Laboratory data

formula & method & heat of fusion [kJ/mol] \\
\hline
NaClO3 & experiment & 22.13 \\
Na & experiment & 2.55 \\
SiO2 (tridymite) & experiment & 8.996 \\
K2CrO4 & experiment & 28.95 \\
Al & experiment & 10.69 \\
SiO2 (Fd-3m, high cristobalite) & experiment & 9.581 \\
MnS (at 1803 K, stated as not absolutely reliable) & experiment & 26.1 \\
Ti & experiment & 15 \\
Rh (fcc) & experiment & 26.59 \\
P (P4, form III) & experiment & 0.657 \\
SnCl2 & experiment & 12.6 \\
CdSb & experiment & 32.05 \\
Zr (β) & experiment & 20.92 \\
NaNO3 & experiment & 15.5 \\
Y & experiment & 11 \\
Ca & experiment & 8.711 \\
Ba (bcc) & experiment & 7.12 \\
H2O (ice) & experiment & 6.009 \\
NbO & experiment & 83.68 \\
BaI2 & experiment & 26.53 \\
HNO3(H2O) (Pna21) & experiment & 17.51 \\
K & experiment & 2.389 \\
Au (Fm-3m, fcc) & experiment & 12.55 \\
NaOH (β) & experiment & 6.36 \\